Experimental results

[lab-measured] Pb6Sb6S14(S3) (moeloite): unit cell = a = 15.33 Å, b = 4.04 Å, c = 23.05 Å